{"formula": "Ti48.5Al51.5 (for Ti)", "source": "lab-measured", "vacancy formation energy [eV]": 1.4}
{"formula": "Cs (bcc)", "source": "lab-measured", "vacancy formation energy [eV]": 0.35}